| compound | resistivity [μΩ cm], lab-measured |
|---|---|
| Mo (conductivity) | 5 |
| Cu0.2281Pd0.7719 (350 K) | 38.28 |
| Cu3Al2 (δ, body-centred cubic, 293 K) | 28 |
| Co (373 K) | 9.5 |
| Tm (polycrystal, residual resistivity subtracted, 150 K) | 38 |
| Fe (conductivity, ideal phonon-limited part, 300 K) | 9.8 |
| Zn (293 K) | 5.87 |
| WSi2 (film, approximate value) | 70 |
| Cu (residual resistance ratio 200, 100 K) | 0.38 |
| Cu (wire, 293 K) | 1.7241 |
| Bi (273 K) | 105.1 |
| Na3Cu4S4 (conductivity, along needle axis, 300 K) | 66.667 |
| Ni0.8015Fe0.1678W0.0307 | 66 |
| Ag0.990Pd0.010 (99 wt% Ag, 273 K) | 1.891 |
| Cu (polycrystal, conductivity, ETP copper, cold-drawn or forged) | 1.79 |
| U (polycrystal, α, 99.79% pure, rolled strip annealed 8 h at 600 °C, 90 K) | 11.3 |
| Pb (473 K) | 38 |
| Ni0.49Fe0.51 | 40 |
| Al (electrical conductor grade, 293 K) | 2.81 |
| Sc (P63/mmc, polycrystal, hcp (α), 298 K) | 51.41 |
| Pt (bulk) | 11 |
| Ag0.899Pd0.101 (400 K) | 6.59 |
| In0.99836Bi0.00164 (dilute solid solution of Bi in In, 290 K) | 9.28 |
| CrN | 640 |
| ZrSi2 (film, lowest reported thin-film value, 295 K) | 35 |
| Mg0.991Al0.009 (1 wt% Al, 293 K) | 6.25 |
| Be (P63/mmc, α, hcp, 1073 K) | 31 |
| In | 8.368 |
| Yb (ideal, residual resistivity subtracted, 150 K) | 17.9 |
| Zn (298 K) | 5.88 |
| Ti (ideal resistivity, 250 K) | 34.8 |
| Pt (373 K) | 13.7 |